composition	unit cell (experimental)
Li3AlN2 (cubic)	a = 9.427 Å
Nd0.6Sr0.4CoO3 (powder, orthorhombic perovskite, 298 K)	a = 5.363 Å, b = 7.55 Å, c = 5.327 Å
Na0.2Ca2.4Mg2V3O12 (Ia-3d, garnet, melt composition, average along fiber)	a = 12.47 Å
NH4IO3 (III, orthorhombic, 297 K)	a = 6.412 Å, b = 9.171 Å, c = 6.374 Å
MgSiO3 (protoenstatite)	a = 9.26 Å, b = 8.74 Å, c = 5.32 Å
YbAgS2 (tI16)	a = 5.356 Å, c = 11.803 Å
NdBi (Fm-3m, NaCl type)	a = 6.422 Å
Ba8Ag5Si41 (Pm-3n, type-I clathrate, 298 K)	a = 10.461 Å
Al0.998Ti0.002 (Fm-3m, fcc)	a = 4.048 Å
Cu2SnS3 (tetragonal)	a = 5.419 Å
BaAl11.54O17.11N0.80 (hexagonal)	a = 5.6 Å, c = 22.671 Å
AgCl (Fm-3m, chlorargyrite)	a = 5.554 Å
Na (cubic)	a = 4.29 Å
Na5Al3F14 (P4/mnc, powder, chiolite, 298 K)	a = 7 Å, c = 10.39 Å
Ca2SiO4 (β (monoclinic), stabilised with 0.25% Cr2O3)	a = 5.514 Å, b = 6.772 Å, c = 9.33 Å
CuNd3GeS7 (hexagonal)	c = 5.794 Å